Q: What formation enthalpy has been measured for AlF3 (α, 298 K)?
A: -361 kcal/mol.

Q: What formation enthalpy has been measured for Pb2O(CO3) (298 K)?
A: -219.5 kcal/mol.

Q: What formation enthalpy has been measured for SnS2 (CdI2 type, 298 K)?
A: -36.7 kcal/mol.

Task: give the experimental result for WCl5.
Answer: formation enthalpy -118.6 kcal/mol

Task: give the experimental result for UO2(NO3)2(H2O) (298 K).
Answer: formation enthalpy -404.8 kcal/mol

Q: What formation enthalpy has been measured for Cr2N (298.15 K)?
A: -30 kcal/mol.

Task: give the experimental result for LiF (298 K).
Answer: formation enthalpy -144.7 kcal/mol

Q: What formation enthalpy has been measured for CaSO4 (α-soluble form, 298 K)?
A: -340.64 kcal/mol.

Q: What formation enthalpy has been measured for ZnO (298 K)?
A: -84.4 kcal/mol.

Q: What formation enthalpy has been measured for CdCl2(H2O)2.5 (298 K)?
A: -269.97 kcal/mol.

Q: What formation enthalpy has been measured for CaMg2 (P63/mmc, MgZn2 type, 298 K)?
A: -9.4 kcal/mol.

Q: What formation enthalpy has been measured for Na2CO3 (298 K)?
A: -269.46 kcal/mol.

Task: give the experimental result for NaHS.
Answer: formation enthalpy -56.76 kcal/mol

Task: give the experimental result for Ni(OH)2 (291 K).
Answer: formation enthalpy -133 kcal/mol

Task: give the experimental result for TlNO3 (298 K).
Answer: formation enthalpy -58.2 kcal/mol

Task: give the experimental result for CuI (from solid iodine).
Answer: formation enthalpy -16.9 kcal/mol